Values from experiment

ZrO2 (monoclinic) by measurement -> unit cell a = 5.17 Å, b = 5.23 Å, c = 5.34 Å
Ni(H2O)6SnCl6 (J6_1 type) by measurement -> unit cell a = 10.62 Å, c = 10.8 Å
Li4WO5 (powder, low-temperature, doubled cell from superstructure lines) by measurement -> unit cell a = 8.29 Å
InPF6 (cubic) by measurement -> unit cell a = 8.07 Å